Laboratory data

composition	resistivity (lab-measured) [μΩ cm]
Cu (film, electroless deposit)	1.6
Ag (150 K)	0.73